Measured properties

Al2O3 (R-3c, ceramic, corundum, at 1 MHz, 99.9% pure, 1-6 um grains, 298 K) by measurement -> static permittivity 9.8
AlN (ceramic, solid-phase sintered) by measurement -> static permittivity 8.5
TiO2 (P42/mnm, powder, rutile, at 1.27 GHz, sphere made from powder) by measurement -> static permittivity 100
Bi0.34Sc0.34Pb0.66Ti0.66O3 (ceramic, tetragonal perovskite, ε33, constant stress) by measurement -> static permittivity 1370
BeO (ceramic, technical ceramic, >99% BeO) by measurement -> static permittivity 6.5
ZnO (hexagonal 6mm, constant stress (free), in the basal plane) by measurement -> static permittivity 9.16
NaBi(MoO4)2 (I41/a, scheelite type, along c) by measurement -> static permittivity 42
Sm2(MoO4)3 (orthorhombic, small-signal, along c, 298 K) by measurement -> static permittivity 12
Si3N4 (amorphous, film, sputtered) by measurement -> static permittivity 7
RbH2AsO4 (unclamped (constant stress), along c) by measurement -> static permittivity 27
MgO by measurement -> static permittivity 9.83
Ba4.5Nd9Ti18O54 (ceramic, microwave frequency) by measurement -> static permittivity 84
ZnS (F-43m, zincblende) by measurement -> static permittivity 8.4
MgO (from infrared oscillator fit, 85 K) by measurement -> static permittivity 9.44
Si3N4 (amorphous, film, sputtered) by measurement -> static permittivity 7.6
Bi12GeO20 (I23, clamped (constant strain), 300 K) by measurement -> static permittivity 38.7